compound	reflectance (measured) [%]
Ti (film, at 630 nm)	55.6
FeTe2 (at 480 nm, frohbergite)	50.9
Si (at 589 nm)	38
Ni (film, at 400 nm, normal incidence, mirror coating)	55
FeAsS (at 640 nm, arsenopyrite, along c)	51.3
Au (at 10000 nm)	99.5
CoAl (Pm-3m, at 400 nm, CsCl structure, polished and annealed, hemispherical collection, 298 K)	28.7
Ag (film, at 1500 nm, freshly evaporated mirror coating, normal incidence)	99.4
Ag2Se (at 589 nm, naumannite, orthorhombic)	32.4
Pt (film, at 9000 nm, electrolytically deposited)	95.4
Ag (at 589.3 nm, 293 K)	95.9
Ag2Te (at 460 nm, hessite, Rg, higher principal reflectance)	40.7